Measurements on NiSO4(H2O)6 (blue, 298 K) yield a formation enthalpy of -642 kcal/mol.
Measurements on ErCl3 (298 K) yield a formation enthalpy of -229 kcal/mol.
By experiment, one obtains for PbCl2 (cotunnite, 298 K) a formation enthalpy of -86 kcal/mol.
Measurements on Mn3Si (298 K) yield a formation enthalpy of -26 kcal/mol.
By experiment, one obtains for WO2Cl2 a formation enthalpy of -187 kcal/mol.
By experiment, one obtains for KCl (298 K) a formation enthalpy of -105 kcal/mol.
By experiment, one obtains for KF(H2O)2 (298 K) a formation enthalpy of -278 kcal/mol.
Measurements on KOH(H2O)2 (298.15 K) yield a formation enthalpy of -251 kcal/mol.
Measurements on MgCl2(H2O)2 (298 K) yield a formation enthalpy of -306 kcal/mol.
Measurements on BeB9 (298 K) yield a formation enthalpy of -39 kcal/mol.
By experiment, one obtains for PuOBr (298 K) a formation enthalpy of -206 kcal/mol.
By experiment, one obtains for RbH (298 K) a formation enthalpy of -11 kcal/mol.
By experiment, one obtains for GaSb (298 K) a formation enthalpy of -11 kcal/mol.
By experiment, one obtains for VF4 (298 K) a formation enthalpy of -321 kcal/mol.
By experiment, one obtains for VF3 (298 K) a formation enthalpy of -319 kcal/mol.
By experiment, one obtains for TiS (298 K) a formation enthalpy of -65 kcal/mol.
By experiment, one obtains for Pd(OH)2 (precipitated, 298 K) a formation enthalpy of -89 kcal/mol.
By experiment, one obtains for CuN3 a formation enthalpy of 67 kcal/mol.
Measurements on ThCl4(H2O)7 (298 K) yield a formation enthalpy of -804 kcal/mol.
Measurements on FeSi (298 K) yield a formation enthalpy of -18 kcal/mol.
By experiment, one obtains for AgCN a formation enthalpy of 33 kcal/mol.
Measurements on Na5P3O10 (form II, 298 K) yield a formation enthalpy of -1050 kcal/mol.
Measurements on SbBr3 (298 K) yield a formation enthalpy of -62 kcal/mol.
By experiment, one obtains for Be3N2 (298.15 K) a formation enthalpy of -133 kcal/mol.
Measurements on Th2S3 (298 K) yield a formation enthalpy of -262 kcal/mol.
Measurements on Sm2O3 yield a formation enthalpy of -434 kcal/mol.
Measurements on Na2B2O4 (298 K) yield a formation enthalpy of -472 kcal/mol.
By experiment, one obtains for NiCO3 (298 K) a formation enthalpy of -162 kcal/mol.
By experiment, one obtains for LiBr(H2O) a formation enthalpy of -158 kcal/mol.
By experiment, one obtains for CsHSO4 (298 K) a formation enthalpy of -274 kcal/mol.
Measurements on Pr2O3 yield a formation enthalpy of -439 kcal/mol.
Measurements on H2PtBr6(H2O)9 (298 K) yield a formation enthalpy of -735 kcal/mol.